| composition | piezoelectric coefficient e14 [C/m²], measured |
|---|---|
| GaSb (F-43m, zinc blende) | -0.13 |
| GaP (F-43m, zincblende) | -0.15 |